Values from experiment

composition	melting point (lab-measured) [K]
Ta4ZrC5	4220
CsMgCl3	883
Tl2CO3	546
ZrO2	2970
CuO	1510
Ag2Te	1230
WCl6	557
Al11La3	1510
Xe (solid, at 1 atm)	161
Fe (Im-3m, δ, bcc)	1810
P4O10 (rhombic)	844
CaB2O4	1430
BF3 (triple point)	144
Ar (solid)	84
Rh (IPTS-68 scale)	2240
Mg (approximate)	922